composition & method & thermal conductivity [W/(m K)] \\
\hline
Pd (pure, 83.15 K) & experiment & 77 \\
Gd2Zr2O7 & experiment & 1.6 \\
Bi (in the basal plane, 150 K) & experiment & 14 \\
BeO (1773 K) & experiment & 18 \\
UO2 (ceramic) & experiment & 8.4 \\
Cr5B3 (Cr5B3 type) & experiment & 16 \\
CoSb3 (Im-3, polycrystal, skutterudite, >95% dense, 298 K) & experiment & 12 \\
Al6Si2O13 (mullite, 873 K) & experiment & 3.8 \\
C (diamond, 194 K) & experiment & 3600 \\
Si (Fd-3m, diamond) & experiment & 160 \\
Sb2Te3 (film, sputtered film, out-of-plane, 298 K) & experiment & 1 \\
AlN (ceramic, sintered with Y2O3-CaO additive) & experiment & 170 \\
MgO (rock salt, 298 K) & experiment & 48 \\
CeO2 (ceramic, not fully dense, bulk density 6.20 g/cm3, 311 K) & experiment & 12 \\
CaO (1273 K) & experiment & 7.8 \\
Pt (1000 K) & experiment & 79 \\